By experiment, one obtains for V3Co0.1Rh0.9 (Pm-3n, Cr3Si type) a unit cell of a = 4.78 Å.

Measurements on FeO (NaCl type) yield a unit cell of a = 4.31 Å.

By experiment, one obtains for RbPu2(PO4)3 (powder, NZP type (β), rhombohedral) a unit cell of a = 9.03 Å, c = 25.4 Å.

By experiment, one obtains for FeNaPO4 (maricite type, Pmnb setting) a unit cell of a = 6.86 Å, b = 8.99 Å, c = 5.04 Å.

Measurements on TlBa2CuO5 (1201) yield a unit cell of c = 9.5 Å.

By experiment, one obtains for Ca3Co4O9 (powder, b1 of two misfit sublattices) a unit cell of b = 4.57 Å.

By experiment, one obtains for KPrSiSe4 (monoclinic) a unit cell of a = 6.74 Å, b = 6.94 Å, c = 8.99 Å.

By experiment, one obtains for Sr(Zn0.5W0.5)O3 (tetragonal perovskite) a unit cell of a = 7.92 Å, c = 8.01 Å.